composition & method & extinction coefficient \\
\hline
Ge (at 514.5 nm) & experiment & 2.5 \\
Ir3Si5 (film, at 619.9 nm, polycrystalline film) & experiment & 1.8 \\
Ag (at 950 nm) & experiment & 6.6 \\
CsK2Sb (at 650 nm) & experiment & 0.56 \\
InP (at 590.4 nm) & experiment & 0.35 \\
GaAs (at 826.6 nm, chemically polished) & experiment & 0.041 \\
Cu (at 1000 nm) & experiment & 6.1 \\
SiO (at 92 nm) & experiment & 0.7 \\
Ge (at 653 nm) & experiment & 0.64 \\
MgO (at 60 nm) & experiment & 0.72 \\
Pt (film, at 257.3 nm, electrolytically deposited) & experiment & 1.6 \\
W (film, at 2500 nm, indicative, varies with preparation) & experiment & 8.3 \\